Reported measurements

- Mg1.84Fe0.16SiO4 (olivine): elastic constant C66 (experimental) 79 GPa
- TiAl (γ): elastic constant C66 (experimental) 81 GPa
- RbTiOPO4: elastic constant C66 (experimental) 57 GPa
- C (graphite, from measured compliances, (C11-C12)/2): elastic constant C66 (experimental) 440 GPa
- ZrSiO4 (I41/amd, zircon, set iii of three): elastic constant C66 (experimental) 48 GPa
- ZnO: elastic constant C66 (experimental) 44 GPa
- Mg0.94Fe0.06SiO3 (orthorhombic pyroxene, 298 K): elastic constant C66 (experimental) 77 GPa
- Ti (P63/mmc, hcp, 298 K): elastic constant C66 (experimental) 35 GPa
- ZrSiO4 (I41/amd, zircon, nonmetamict, 298 K): elastic constant C66 (experimental) 48 GPa
- Bi (80 K): elastic constant C66 (experimental) 22 GPa
- LiTaO3 (constant field, 298 K): elastic constant C66 (experimental) 93 GPa
- Fe2SiO4 (700 K): elastic constant C66 (experimental) 51 GPa
- LiGaO2: elastic constant C66 (experimental) 69 GPa
- MgF2 (298 K): elastic constant C66 (experimental) 98 GPa
- Ga2O3 (β, 298 K): elastic constant C66 (experimental) 107 GPa
- Mg0.85Fe0.15SiO3 (orthopyroxene, orthopyroxene, 85% enstatite): elastic constant C66 (experimental) 78 GPa
- CsH2AsO4 (tetragonal): elastic constant C66 (experimental) 1.7 GPa
- Li2GeO3 (293 K): elastic constant C66 (experimental) 36 GPa
- NH4H2PO4 (tetragonal, constant electric field (E = 0)): elastic constant C66 (experimental) 6.1 GPa
- BaTiO3: elastic constant C66 (experimental) 113 GPa
- Mg1.826Fe0.162SiO4 (olivine, 298 K): elastic constant C66 (experimental) 79 GPa
- LiTaO3 (constant field, dependent constant (c11-c12)/2): elastic constant C66 (experimental) 98 GPa
- NH4LiSO4 (II, 285.15 K): elastic constant C66 (experimental) 16 GPa
- Ba2NaNb5O15 (orthorhombic, constant electric field): elastic constant C66 (experimental) 76 GPa
- BaSO4 (barite, 298 K): elastic constant C66 (experimental) 28 GPa
- NH4H2PO4 (293 K): elastic constant C66 (experimental) 6 GPa